Measured properties

| composition | saturation moment per atom [μB], lab-measured |
|---|---|
| Na5Cr3F14 (powder, α, extrapolated to 0 K) | 0.135 |